Values from experiment

formula	static permittivity (lab-measured)
CaWO4 (scheelite, mineral, radio to microwave frequency, along a)	11
Bi0.5Pb0.5Dy0.075Fe0.425Ti0.5O3 (ceramic, tetragonal perovskite, at 100 kHz, 298 K)	192.06
ZrSiO4	12.6
ZnO (film, effective value for high-frequency thickness-mode transducer, in the basal plane)	8.33
LiNbO3 (R3c, clamped, congruent composition, along a)	44
GdBa2HfO5.5 (Fm-3m, at 1 MHz)	20
Na2WO4 (ceramic, microwave frequency, cold sintered, over 92% dense)	5.8
Ba3ZnTa2O9 (ceramic, perovskite, microwave, sintered 1350 C, 120 h)	29.5
BeO (ceramic, at 1 MHz, substrate ceramic)	6.5
CaSO4(H2O)2 (gypsum, radio frequencies, along c)	5.4
SrTiO3 (at 7.2 GHz, 297 K)	318
AlSb (ZnS structure)	12
La0.6Y1.4O3 (film, hexagonal, sputtered, annealed at 600 C in N2)	26
PbSO4	15
((K0.5Na0.5)0.95Li0.05Nb0.93Sb0.07O3)0.98(BaZrO3)0.02 (ceramic, 001-textured, F001 85%, approximate)	1600
Co0.25Ni0.75O (at 100 MHz, strong dispersion below, 300 K)	15.1
NH4H2PO4 (at 100 kHz, along c, 298 K)	14.7
LaGaO3	27
BaTa2O6 (film)	20
KNbO3 (perovskite, orthorhombic mm2, along c)	40
BaTiO3 (ceramic, poled, unclamped (constant stress), along poling axis, 300 K)	1700
Pb0.5Ca0.5Li0.25Nb0.75O3 (ceramic, at 3.7 GHz)	78
Fe2O3 (α, along c, 298 K)	20.6
Na2CO3 (at 60 MHz, 298 K)	8.4
NaNbO3 (orthorhombic, small-signal, along b, 298 K)	76
CdSe (wurtzite, unclamped, along c)	10.65
ZnS (ZnS structure)	8.3
B (β-rhombohedral)	10.6
NaAlSiO4 (nepheline, natural mineral)	6.82
Al2SiO4F2 (topaz, at 100 kHz, mineral sample before irradiation, 298 K)	6.42
Gd2(MoO4)3 (at 1-10 kHz, 373 K)	10
SrTiO3 (cubic perovskite)	277